compound, source, heat of fusion [kJ/mol]
TlF, experimental, 14
H2SO4, experimental, 9.9
"Al2O3 (R-3c, corundum)", experimental, 111
Ba3(PO4)2, experimental, 78
SnBr4, experimental, 13
FeO, experimental, 31
Cs2SO4, experimental, 36
P4O6, experimental, 19
TiCl4, experimental, 9.4
P (yellow), experimental, 0.63
SnCl2 (orthorhombic), experimental, 13
RbBr, experimental, 23
Sn (β (white tin)), experimental, 7.1
NaCN, experimental, 18
In, experimental, 3.3
"SiO2 (quartz, metastable melting of quartz)", experimental, 8.5
"NaBO2 (R-3c, trigonal)", experimental, 34
MgSeO3, experimental, 22
"Si (Fd-3m, A4)", experimental, 50
TiF4, experimental, 41
PuBr3, experimental, 59
Fe2SiO4 (fayalite), experimental, 89
NaOH (I), experimental, 6.4
InI, experimental, 17